Values from experiment

formula & method & diffusion prefactor D0 [cm²/s] \\
\hline
Mg2SiO4 (olivine, for Co, 1423 to 1673 K) & experiment & 0.28 \\
Ni (0-4 at.% Mn, for Mn, 1373 to 1573 K) & experiment & 7.5 \\
Ti (polycrystal, β, higher-energy term of two, for Mo, 1173 to 1873 K) & experiment & 20 \\
Al (chemical diffusion, up to solubility limit, for Li, 690 to 870 K) & experiment & 4.5 \\
AgCl (below 350 C, for Zn) & experiment & 0.053 \\
Pd (for H, 473 to 1548 K) & experiment & 0.0029 \\
Eu (for Eu) & experiment & 1 \\
Fe (for N, 748 to 898 K) & experiment & 0.005 \\
Ni (0.7 at.% Al, for Al, 1372 to 1553 K) & experiment & 1.87 \\
Al (polycrystal, for Zn, 673 to 837 K) & experiment & 0.26 \\
Pu (Fddd, γ, for Pu, 484 to 546 K) & experiment & 0.038 \\
Ti0.9Fe0.1 (β, chemical interdiffusion, for Fe, 973 to 1573 K) & experiment & 0.77 \\
Si (interstitial Ni, for Ni, 1073 to 1573 K) & experiment & 0.002 \\
Ni (polycrystal, paramagnetic region, for Ni, 973 to 1463 K) & experiment & 1.7 \\
Nb (above 273 K, H/Nb = 0.07, for H) & experiment & 0.0005 \\
Zr (α, for N, 923 to 1123 K) & experiment & 0.15 \\
Nb (bcc, divacancy term of two-exponential fit, for Nb) & experiment & 3.7 \\
Na0.4Ca0.6Al1.6Si2.4O8 (plagioclase, for Ca) & experiment & 0.102 \\
Fe (for V, 1058 to 1172 K) & experiment & 124 \\
Zr0.968Nb0.032 (for Zr, 1173 to 1473 K) & experiment & 3e-05 \\
Fe (polycrystal, γ, for Hf, 1383 to 1633 K) & experiment & 3600 \\
Th (polycrystal, β, for W, 1683 to 1818 K) & experiment & 0.103 \\
AgBr (Fm-3m, NaCl type, for Ag, 543 to 673 K) & experiment & 100 \\
Zr (β, for Zr) & experiment & 0.0024 \\